Al (100 K) by measurement -> linear thermal expansion coefficient 11 10⁻⁶/K
Cu3BiO2(SeO3)2Cl (francisite, along b) by measurement -> linear thermal expansion coefficient 4.7 10⁻⁶/K
Pt (800 K) by measurement -> linear thermal expansion coefficient 10.2 10⁻⁶/K
InN (P63mc, wurtzite, along c) by measurement -> linear thermal expansion coefficient 2.6 10⁻⁶/K
MgO (ceramic, mean up to the stated temperature) by measurement -> linear thermal expansion coefficient 13.6 10⁻⁶/K
Al18B4O33 (298 to 773 K) by measurement -> linear thermal expansion coefficient 3.89 10⁻⁶/K
Pt (polycrystal, interconnect wire) by measurement -> linear thermal expansion coefficient 8.8 10⁻⁶/K
NH4H2AsO4 (KH2PO4 type, along c, 293 K) by measurement -> linear thermal expansion coefficient 2 10⁻⁶/K
Sn (β, 273 to 373 K) by measurement -> linear thermal expansion coefficient 23.5 10⁻⁶/K
Cu (mean from 0 C to an upper temperature of 600-1000 C) by measurement -> linear thermal expansion coefficient 20 10⁻⁶/K
SiC (293 to 1600 K) by measurement -> linear thermal expansion coefficient 5.1 10⁻⁶/K
Ge (cubic, 300 K) by measurement -> linear thermal expansion coefficient 5.5 10⁻⁶/K
CaMgSi2O6 (diopside, along perpendicular to (100)) by measurement -> linear thermal expansion coefficient 6.2 10⁻⁶/K
KBr (Fm-3m, rock-salt, 8 K) by measurement -> linear thermal expansion coefficient 0.072 10⁻⁶/K
Fe2(MoO4)3 (orthorhombic Sc2(WO4)3 type, along b, 823 to 1023 K) by measurement -> linear thermal expansion coefficient 7.35 10⁻⁶/K
CsI (Pm-3m, B2, 303 to 348 K) by measurement -> linear thermal expansion coefficient 54.9 10⁻⁶/K
Lu (along a, 300.8 K) by measurement -> linear thermal expansion coefficient 4.82 10⁻⁶/K
YSi (approximate, 723 K) by measurement -> linear thermal expansion coefficient 8.2 10⁻⁶/K
Mg2SiO4 (wadsleyite (β), along a, 300 K) by measurement -> linear thermal expansion coefficient 6 10⁻⁶/K
Ga (along b, 293 K) by measurement -> linear thermal expansion coefficient 11.5 10⁻⁶/K
CuAuBr2(CN)2 (along the cyano-bridged chains, along chain direction) by measurement -> linear thermal expansion coefficient -11.36 10⁻⁶/K
Be (polycrystal, 150 K) by measurement -> linear thermal expansion coefficient 4 10⁻⁶/K
Al2O3 (ceramic, 99.5% Al2O3, 3.90 g/cm3, 298 to 573 K) by measurement -> linear thermal expansion coefficient 6.8 10⁻⁶/K
Al6Si2O13 (ceramic, mullite, 500 K) by measurement -> linear thermal expansion coefficient 4.4 10⁻⁶/K